Laboratory data

| formula | Pockels coefficient [pm/V], experimental |
|---|---|
| LiTaO3 (trigonal (3m), r51, high frequency (clamped)) | 20 |
| LiNbO3 (at 632.8 nm, 3m, r13, unclamped) | 9.6 |